Laboratory data

compound, source, density [g/cm³]
"YSi2 (orthorhombic, distorted ThSi2 type)", measured, 4.5
"La (P63/mmc, hcp (A3), 293 K)", measured, 6.194
"CdSe (cadmoselite, hexagonal, 298 K)", measured, 5.673
"Al2O3 (particulate, typical value)", measured, 3.97